## Pb(Ni0.96Mg0.04)2V2O8 (powder, impurity-induced order)
Measured results
magnetic order: antiferromagnetic